Values from experiment

compound, source, Schottky defect formation energy [kJ/mol]
"NaF (Fm-3m, sodium chloride structure)", lab-measured, 233.1